According to lab measurements, ZnGeP2 (I-42d, chalcopyrite, to an opaque black phase) has a transition pressure of 20 GPa.
In the laboratory, CsF (Fm-3m, NaCl type, to CsCl structure) shows a transition pressure of 2 GPa.
In the laboratory, AgGaS2 (unidentified high-pressure phase, second transition, to disordered NaCl or alpha-NaFeO2 structure, 300 K) shows a transition pressure of 11.6 GPa.
According to lab measurements, ZrO2 (monoclinic, to orthorhombic, methanol pressure medium, 298 K) has a transition pressure of 3.5 GPa.
According to lab measurements, ZrSiO4 (I41/amd, zircon, to scheelite structure, approximate value) has a transition pressure of 10 GPa.
In the laboratory, HBr (molecular solid, molecular to atomic crystal) shows a transition pressure of 42 GPa.
According to lab measurements, CaSi2 (P-3m1, trigonal (phase III), to AlB2-like phase IV) has a transition pressure of 15 GPa.
According to lab measurements, PbTiO3 (tetragonal, to cubic, approximate) has a transition pressure of 11 GPa.